- ZnO (n-type; average where reported values spread, with Ta, 300 K): Schottky barrier for electrons (measured) 0.3 eV
- Si (n-type, highest reported value, with VSi2): Schottky barrier for electrons (measured) 0.65 eV
- GaN (n-GaN, (NH4)2S treated, Au-capped Pt, effective barrier, ideality factor 1.3-1.8, with Pt): Schottky barrier for electrons (measured) 0.83 eV